Laboratory data

formula, source, static permittivity
"SiO2 (amorphous, fused silica, at 1 MHz, manufacturer's data)", measured, 3.8
"Ba3ZnTa2O9 (ceramic, perovskite, 11.4 GHz, 1 mol% Mn added)", measured, 30
"Bi18Ca8Nb12O65 (ceramic, at 3.7 GHz)", measured, 59
"ZnAl2O4 (Fd-3m, ceramic, spinel, microwave frequency)", measured, 8.5
"SiO2 (silica, 298 K)", measured, 4.3
Y1.2Gd1.8Fe5O12 (garnet), measured, 13
"SiO2 (amorphous, glass, at 1 kHz, 298 K)", measured, 4
"Ba0.98Sr0.02Sm2Ti4O12 (ceramic, at microwave frequency)", measured, 75
"PbMn0.5Nb0.5O3 (perovskite, 350 K)", measured, 930
"Ba3MgTa2O9 (ceramic, microwave frequency)", measured, 24.2
K0.38Na0.58Li0.04Nb0.91Ta0.05Sb0.04O3 (at 1 kHz), measured, 1327
"CaCO3 (R-3c, calcite, at about 100 Hz, in the basal plane)", measured, 8.54
Ba0.92K0.0584Bi0.0072Nb0.08Ti0.92O3 (ceramic), measured, 2500
"CdS (P63mc, wurtzite, one of two listed values)", measured, 8.45
SiC, measured, 9.8
"CaMgSi2O6 (powder, diopside, 60 Hz, 250 mesh powder in liquid)", measured, 7.16
Al2O3 (approximate), measured, 10
"PbTi0.3626Zr0.5684V0.049Cd0.01W0.01O3 (ceramic, poled, constant stress, along poling axis, along c)", measured, 710
"KAlSi3O8 (orthoclase, var. adularia, at radio frequencies, along a)", measured, 5.55
"CaLa4Ti4O15 (P-3c1, ceramic, microwave frequency)", measured, 41
"Ba2La2TiNb2O12 (ceramic, microwave frequency)", measured, 44.2
"BaTiO3 (unclamped, dc, along c)", measured, 150
"CaCO3 (at 94 GHz, along b, 298 K)", measured, 8.69
HfO2 (gate dielectric), measured, 25
"NH4H2PO4 (constant stress, along c)", measured, 16
BN (bulk material), measured, 4.1
"SrTiO3 (film, at 1 GHz, undoped, loss tangent 0.02)", measured, 215
"Ag3SbS3 (R3c, pyrargyrite, constant stress, along a)", measured, 21.7
"PbMoO4 (along c, 297.5 K)", measured, 40.6
CoO (295 K), measured, 13
"Nb2O5 (Pbam, T, along through largest natural face)", measured, 95
"HfO2 (film, ALD film between oxide layers)", measured, 20